Laboratory data

composition	Néel temperature (measured) [K]
Ce3PtIn11 (upper transition T1, paramagnetic to first antiferromagnetic phase, in 0.1 T)	2.15
Ho (hcp (α))	132
Fe2O3 (approximate)	950
NdCo2Si2	32
Dy (P63/mmc, hcp)	180.4
Sr2CoWO6 (B-site ordered perovskite)	24
RbFeBr3	5.5
Sr2Fe2O5	700
BaFe2As2	149
MnCl2(H2O)2	6.8
Er (onset of sinusoidal c-axis order)	80
Fe7Si8O22(OH)2 (grunerite, amphibole)	45
ErMnO3	77
GdBa2Cu3O7 (oxygen content 7-y)	2.3
LiCr0.9Fe0.1O2 (approximate)	56
GdAlO3 (ceramic, perovskite)	3.8